{"formula": "VF4 (298.15 K)", "source": "experimental", "heat capacity [J/(mol K)]": 107}
{"formula": "CdGeAs2 (chalcopyrite)", "source": "experimental", "heat capacity [J/(mol K)]": 96}
{"formula": "BeO (298 K)", "source": "experimental", "heat capacity [J/(mol K)]": 25.56}
{"formula": "Fe (Im-3m, α, 298.15 K)", "source": "experimental", "heat capacity [J/(mol K)]": 25.08}